Reported measurements

By experiment, one obtains for PbBi2Te4 (298 K) a formation enthalpy of -168.5 kJ/mol.
Measurements on HgBr2 (298 K) yield a formation enthalpy of -171 kJ/mol.
Measurements on HfH1.7 (298 K) yield a formation enthalpy of -113 kJ/mol.
By experiment, one obtains for MnF2 a formation enthalpy of -849.9 kJ/mol.
By experiment, one obtains for BaSO4 (298.15 K) a formation enthalpy of -1469.4 kJ/mol.
Measurements on H3PO2 (298 K) yield a formation enthalpy of -604.01 kJ/mol.
By experiment, one obtains for Ni5P2 (relative to white phosphorus, 298 K) a formation enthalpy of -391.4 kJ/mol.
Measurements on CrF3 (hexagonal, 298 K) yield a formation enthalpy of -1159 kJ/mol.